Task: give the experimental result for Na2MoO4 (γ-orthorhombic).
Answer: heat of fusion 15.08 kJ/mol